When Fe2SiO4 (isotropic average, 500 K) is measured, the shear modulus is 48.8 GPa.

Researchers measured Cu (298 K) and found that its shear modulus is 47 GPa.